formula, source, density [g/cm³]
CaSO4(H2O)0.5 (bassanite), measured, 2.7
CaI2 (P-3m1), measured, 3.956
"Al2SiO5 (Pnma, sillimanite, from specific gravity)", measured, 3.23
KAl3(SO4)2(OH)6 (alunite), measured, 2.8
"AlN (whisker, given as specific gravity, 298 K)", measured, 3.3
"Mg7Si8O22(OH)2 (anthophyllite, orthorhombic, 298 K)", measured, 2.85
"Fe3(PO4)2(H2O)8 (C2/m, vivianite, measured specific gravity)", measured, 2.68
"U6O17(H2O)10 (ianthinite, measured specific gravity)", measured, 5.16
"Bi (powder, annealed at 250 C, 293 K)", measured, 9.8
Na3Al16(SO4)2(PO4)10(OH)17(H2O)20 (peisleyite), measured, 2.12
"O2 (Pa-3, cubic, 48 K)", measured, 1.324
"TaGe2 (P6222, CrSi2 type)", measured, 11.392
"Sr0.19Pb1.81GeSe4 (cubic, calculated from X-ray cell)", measured, 6.63
TlH2PO4 (monoclinic), measured, 4.726
"Fe2O3 (R-3c, haematite (α))", measured, 5.256
"Na2Al2Si3O10(H2O)2 (Fdd2, natrolite, calculated from X-ray cell)", measured, 2.25
Cu (commercial purity), measured, 8.92
"Ca2Mg5Si8O22(OH)2 (C2/m, tremolite)", measured, 2.97
"MgCaAl(PO4)2(OH)(H2O)4 (overite, orthorhombic)", measured, 2.51
"Na2Al2Si3O10(H2O)2 (natrolite, from specific gravity)", measured, 2.23
"Na0.396K0.005Mg0.537Ca0.550Fe0.072Cr0.022Ti0.007Mn0.001Al0.433Si1.971O6 (C2/c, omphacite, hydrous, ~710 ppm water, 298 K)", measured, 3.34
"Mn9Mg4Zn2As2Si2O17(OH)14 (R-3c, mcgovernite, calculated from X-ray cell)", measured, 3.65
"KCl (Fm-3m, NaCl type)", measured, 1.9917
"CuFe2S3 (cubanite, orthorhombic, 298 K)", measured, 4.028
"Na2Ca2Al6Si9O30(H2O)8 (mesolite, specific gravity)", measured, 2.29
Cs2LiYBr6 (Ce-doped), measured, 4.15
"MgO (periclase, theoretical, from X-ray diffraction, 298 K)", measured, 3.584
"BeAlSiO4(OH) (euclase, 298 K)", measured, 3.1
"Si3N4 (whisker, given as specific gravity, 298 K)", measured, 3.1
"SrBe0.75Si1.25 (P6/mmm, AlB2 type)", measured, 3.27
"C (amorphous, film, tetrahedral amorphous carbon, 1000 A film, pulsed laser deposited at 44 J/cm2)", measured, 3.08
"Pu (δ, in the phase's stability range above 319 C)", measured, 15.9